Task: give the experimental result for XeF4 (monoclinic).
Answer: monoclinic angle β 99.6 °

Task: give the experimental result for Mg9Zn4Mn2(OH)26(SO4)2(H2O)8 (mooreite).
Answer: monoclinic angle β 92.7 °

Task: give the experimental result for CaAl2Si4O12(H2O)4 (laumontite).
Answer: monoclinic angle β 111.5 °

Task: give the experimental result for SrNb2O6 (powder).
Answer: monoclinic angle β 90.372 °

Q: What monoclinic angle β has been measured for Ba14Si4Sb8Te32(Te3) (monoclinic)?
A: 97.699 °.

Task: give the experimental result for Cs2Sn3Se7.
Answer: monoclinic angle β 111.92 °

Q: What monoclinic angle β has been measured for Fe3O4 (powder, monoclinic, below Verwey transition, Pmca pseudosymmetry supercell, 90 K)?
A: 90.236 °.

Q: What monoclinic angle β has been measured for Tl4GeS4 (monoclinic)?
A: 112.21 °.

Q: What monoclinic angle β has been measured for HfS3 (ZrSe3 type)?
A: 98.4 °.

Q: What monoclinic angle β has been measured for HAuCl4(H2O)4 (monoclinic)?
A: 104 °.

Task: give the experimental result for Cs4La(NH2)7(NH3) (P21/c setting).
Answer: monoclinic angle β 98.06 °

Task: give the experimental result for Ca2Al(PO4)2(OH) (bearthite).
Answer: monoclinic angle β 112.57 °

Q: What monoclinic angle β has been measured for Mg2Si2O6 (clinoenstatite, natural, from enstatite achondrite)?
A: 108.33 °.

Q: What monoclinic angle β has been measured for CaB3O4(OH)3(H2O) (colemanite)?
A: 110 °.

Q: What monoclinic angle β has been measured for CsTmP4O12(H2O)6?
A: 90.96 °.

Q: What monoclinic angle β has been measured for CeAsO4 (gasparite)?
A: 104.69 °.

Task: give the experimental result for GaAsO4 (monoclinic, high-pressure form, synthesised at 3-7 GPa).
Answer: monoclinic angle β 110.5 °

Q: What monoclinic angle β has been measured for Al0.6V8O20(H2O)9 (bariandite)?
A: 101.5 °.

Task: give the experimental result for Li6Gd(BO3)3.
Answer: monoclinic angle β 105.37 °

Q: What monoclinic angle β has been measured for Rb4GeP4S12 (monoclinic)?
A: 100.62 °.

Q: What monoclinic angle β has been measured for K2Mg(SO4)2(H2O)6 (picromerite)?
A: 104.8 °.

Task: give the experimental result for Cu2Pb7(SO4)4(SiO4)2(OH)2 (wherryite).
Answer: monoclinic angle β 91.17 °

Task: give the experimental result for SnTa2O7 (thoreaulite, natural mineral, some Sn and Ta substitution).
Answer: monoclinic angle β 91 °

Task: give the experimental result for Na2Si4O8(OH)2(H2O)4 (makatite).
Answer: monoclinic angle β 90.64 °